Table 6. Band-gap energy of some solids
Material	E_g (eV)
MoN	0
K0.3MoO3	0.15
Mo4Ru2Se8	1.3
Mo0.5Tc0.5	0